Si3N4 (ceramic, X-ray elastic constant from (323) plane, hot-pressed) | lab-measured | Young's modulus 325 GPa
SiC (ceramic, sintered, dense) | lab-measured | Young's modulus 350 GPa